Experimental results

GaAs (low field) by measurement -> electron mobility 8500 cm²/(V s)
Bi12SiO20 (undoped, 298 K) by measurement -> electron mobility 0.1 cm²/(V s)
SiC (α, wurtzite) by measurement -> electron mobility 500 cm²/(V s)
InP (F-43m, 77 K) by measurement -> electron mobility 130000 cm²/(V s)